Reported measurements

compound, source, cohesive energy [kJ/mol]
"Zn (atomisation enthalpy at 298 K, 298 K)", experimental, 130.4
"P (enthalpy of atomization at 298 K, 298 K)", experimental, 315
"Pb (enthalpy of atomisation at 298 K, 298 K)", experimental, 195.2
"Sm (standard enthalpy of atomisation from the element's standard state, not 0 K energy)", experimental, 207
Am (0 K), experimental, 284
Rh (standard enthalpy of atomisation), experimental, 556
"Mg (enthalpy of atomisation at 298 K, 298 K)", experimental, 150
Dy (0 K), experimental, 294
"K (enthalpy of atomisation at 298.15 K, 298.15 K)", experimental, 89.24
"C (graphite, heat of atomization at 298 K, 298 K)", experimental, 718.4